formula & method & Néel temperature [K] \\
\hline
FeI2 (CdI2 type) & experiment & 10 \\
CoO & experiment & 295 \\
K3MoCl6 & experiment & 5 \\
CeTiO3 (perovskite) & experiment & 136 \\
FeOOH (lepidocrocite (γ)) & experiment & 77 \\
Mn3GaN (Pm-3m, powder, perovskite type, first-order transition with lattice contraction on heating) & experiment & 298 \\
Dy (hcp, distilled, at 0.02 T; ferromagnetic at lower temperature) & experiment & 184 \\
NiO (rock salt) & experiment & 520 \\
VBr2 (P-3m1) & experiment & 28.6 \\
Fe2TeO6 (P42/mnm, trirutile) & experiment & 219 \\
Sr2NiWO6 (bulk material) & experiment & 54 \\
CoO (rock-salt) & experiment & 293 \\
CeSb (Fm-3m, rocksalt) & experiment & 15.5 \\
SmCrO3 (Pnma, Cr sublattice) & experiment & 192 \\
ErPd2Sn (coexists with superconductivity) & experiment & 1 \\
GdMnO3 (approximate) & experiment & 40 \\